Researchers measured Bi0.95Sm0.05NbO4 (ceramic, microwave frequency) and found that its static permittivity is 41.